{"formula": "Al2O3 (R-3c, ceramic, α (corundum), 99% Al2O3 ceramic, 273 to 1073 K)", "source": "measured", "Poisson's ratio": 0.28}
{"formula": "Co", "source": "measured", "Poisson's ratio": 0.33}
{"formula": "Be (P63/mmc, polycrystal, hcp, hot-pressed powder)", "source": "measured", "Poisson's ratio": 0.024}
{"formula": "Mg60Cu25Gd15 (amorphous)", "source": "measured", "Poisson's ratio": 0.31}
{"formula": "TiO2", "source": "measured", "Poisson's ratio": 0.27}
{"formula": "UN (ceramic, sintered, corrected for porosity)", "source": "measured", "Poisson's ratio": 0.25}
{"formula": "MgO (ceramic, dense, grain size 1-3 um, 298 K)", "source": "measured", "Poisson's ratio": 0.24}
{"formula": "ZnSe (polycrystal, vapor deposited, 298 K)", "source": "measured", "Poisson's ratio": 0.28}
{"formula": "ZnS (Raytheon standard grade)", "source": "measured", "Poisson's ratio": 0.29}
{"formula": "Au (fcc, commercial purity)", "source": "measured", "Poisson's ratio": 0.42}
{"formula": "LiNbO3 (trigonal, Hill average of single-crystal constants, adiabatic, 293 K)", "source": "measured", "Poisson's ratio": 0.26}
{"formula": "MnO (Fm-3m, rock salt, Hill average from single-crystal constants, 280 K)", "source": "measured", "Poisson's ratio": 0.3}
{"formula": "Fe2B", "source": "measured", "Poisson's ratio": 0.18}
{"formula": "Ti2O3 (R-3c, α-Al2O3 type, Hill average of single-crystal constants, 296 K)", "source": "measured", "Poisson's ratio": 0.3}
{"formula": "Na0.92Ca0.08Al1.08Si2.92O8 (albite, natural mineral sample, 8% anorthite)", "source": "measured", "Poisson's ratio": 0.27}
{"formula": "NaBr (Fm-3m, rock salt, Hill average of single-crystal elastic constants, 295 K)", "source": "measured", "Poisson's ratio": 0.26}